Values from experiment

Experiment gives HfRh (standard enthalpy, calorimetry at 1400 K) a formation enthalpy of -191.6 kJ/mol.
Experiment gives Ti2O3 (298 K) a formation enthalpy of -1519.8 kJ/mol.
Experiment gives PuO2 (cubic, 298 K) a formation enthalpy of -1058 kJ/mol.
Experiment gives SrO2 (298 K) a formation enthalpy of -633.7 kJ/mol.